compound & method & saturation moment per atom [μB] \\
\hline
Ni76.41Al23.59 (Pm-3m, Cu3Au type, printed per Ni atom) & experiment & 0.0871 \\
Fe0.7Pt0.3 (0 K) & experiment & 1.98 \\
Ni (Fm-3m, fcc) & experiment & 0.62 \\
Y3Fe5O12 & experiment & 0.25 \\
ZrZn2 (ground state) & experiment & 0.04 \\
MnP (Pnma, MnP type) & experiment & 0.65 \\
HoFe10Cr2 (I4/mmm, ThMn12 type, 293 K) & experiment & 0.838 \\
Ho3Ni7B2 (P63/mmc, at 7 T, 4.2 K) & experiment & 2 \\